Values from experiment

formula	unit cell (measured)
Ba(In0.5Ta0.5)O3 (Fm-3m, (NH4)3FeF6 type ordered perovskite)	a = 8.28 Å
Tl (Im-3m, β, bcc (A2), phase stable above 231 C)	a = 3.88 Å
Ca(Sm0.5Ta0.5)O3 (monoclinic)	a = 4.05 Å, b = 4.04 Å, c = 4.05 Å
Bi0.83Sb1.17Ta0.01O4 (kyawthuite, natural crystal, empirical composition)	a = 5.46 Å, b = 4.89 Å, c = 11.85 Å
AgF (Fm-3m, NaCl type)	a = 4.93 Å
SrTiO3 (cubic)	a = 3.9 Å
Pd (Fm-3m, fcc)	a = 3.9 Å
Tm5Ir4Si10 (P4/mbm, Sc5Co4Si10 type)	a = 12.51 Å, c = 4.2 Å
(NH4)3Cr(OH)6Mo6O18(H2O)7 (triclinic)	a = 12.1 Å, b = 12.1 Å, c = 10.7 Å
(NH4)2Ni(SO4)2(H2O)6 (Tutton salt)	a = 9.26 Å, b = 12.54 Å, c = 6.24 Å
NaNb13O33	a = 22.4 Å, b = 3.83 Å, c = 15.37 Å
Ge (Fd-3m, diamond, 300 K)	a = 5.65 Å
AlSeBr (monoclinic)	a = 16.97 Å, b = 12.87 Å, c = 18.73 Å
Ag2S (γ, fcc sulfur sublattice, 873 K)	a = 6.27 Å
TbFe11Ti (I4/mmm, ThMn12 type)	a = 8.54 Å, c = 4.81 Å
MnCoSi0.98Sb0.02 (polycrystal, TiNiSi type, 298 K)	a = 5.84 Å, b = 3.69 Å, c = 6.85 Å